[measured] Ca2Mg(PO4)2(H2O)2 (P-1, collinsite, calculated from X-ray cell): density = 3 g/cm³
[measured] Rb2.58Al21.81O34 (β-Al2O3): density = 3.6 g/cm³
[measured] B (specific gravity 60/60 F, 289 K): density = 2.3 g/cm³
[measured] TiC (whisker): density = 4.9 g/cm³
[measured] WN2 (R-3m, δ_R^V, calculated from lattice constants, approximate composition): density = 9 g/cm³
[measured] Cu5InP16 (monoclinic, calculated from X-ray cell): density = 4.1 g/cm³
[measured] Ga2Te3 (F-43m, α, zincblende type): density = 5.6 g/cm³
[measured] SrMg2Sb2 (P-3m1, Al2CaSi2 type): density = 4.2 g/cm³
[measured] NaCl (from X-ray lattice constant): density = 2.2 g/cm³
[measured] AgCuSe (eucairite, orthorhombic, X-ray density, 298 K): density = 7.9 g/cm³
[measured] CdSO4 (orthorhombic, 298 K): density = 4.7 g/cm³
[measured] Mg3Al2(SiO4)3 (pyrope, at 1 atm): density = 3.6 g/cm³